Laboratory data

Ag (high-temperature value, T > theta/5, calorimetric) by measurement -> Debye temperature 220 K
Rh (Fm-3m, fcc, 298 K) by measurement -> Debye temperature 340 K
NaF (measured at about half the Debye temperature) by measurement -> Debye temperature 492 K
Sn (low-temperature limit) by measurement -> Debye temperature 200 K
NaClO3 (from elastic constants, ClO3 counted as one unit, elastic) by measurement -> Debye temperature 237 K
InSb (F-43m, zincblende, 300 K) by measurement -> Debye temperature 210 K
Pt (fcc) by measurement -> Debye temperature 230 K
B (room temperature fit, calorimetric, 298 K) by measurement -> Debye temperature 1250 K
Ag (elastic, 290 K) by measurement -> Debye temperature 216 K
Gd (Debye fit where cv is half the Dulong-Petit value, calorimetric) by measurement -> Debye temperature 152 K
Al (calculated from compressibility, Poisson's ratio and density, elastic) by measurement -> Debye temperature 399 K
Al70.5Pd21Re8.5 (icosahedral quasicrystal, from T^3 coefficient, calorimetric) by measurement -> Debye temperature 445.4 K
In (I4/mmm, face-centred tetragonal, 298 K) by measurement -> Debye temperature 129 K
Zn (room temperature fit, calorimetric, 298 K) by measurement -> Debye temperature 250 K
Fe83B17 (amorphous) by measurement -> Debye temperature 555 K
As (from low-temperature heat capacity, calorimetric) by measurement -> Debye temperature 282 K
Er (fit at T near theta/2, calorimetric) by measurement -> Debye temperature 165 K
Nb0.85Mo0.15 (Im-3m, bcc, calorimetric) by measurement -> Debye temperature 265 K
Pb (from low-temperature T^3 heat capacity, calorimetric) by measurement -> Debye temperature 105 K
K (referred to 0 K) by measurement -> Debye temperature 91.1 K
Mg2SiO4 (Pnma, forsterite, elastic) by measurement -> Debye temperature 767 K
ZnTe (F-43m, sphalerite, 293 K) by measurement -> Debye temperature 204.5 K
As2O3 (determined at T about half the Debye temperature, calorimetric) by measurement -> Debye temperature 140 K
Ca (representative value) by measurement -> Debye temperature 230 K
AuIn2 (from 197Au recoil-free fraction) by measurement -> Debye temperature 152 K
O2 (solid, from measurements near half the Debye temperature) by measurement -> Debye temperature 90 K
Ba8Ga16Ge30 (calorimetric) by measurement -> Debye temperature 324 K
Cd85.1Yb14.9 (icosahedral quasicrystal (Tsai-type), calorimetric) by measurement -> Debye temperature 140 K
As2Se3 (amorphous, glass, from Cp-T curves up to Tg, ±50 K, calorimetric) by measurement -> Debye temperature 350 K
Fe (bcc) by measurement -> Debye temperature 432 K
Ce (calorimetric, 293 K) by measurement -> Debye temperature 120 K
Cr (Im-3m, bcc, low-temperature limit, calorimetric, 0 K) by measurement -> Debye temperature 600 K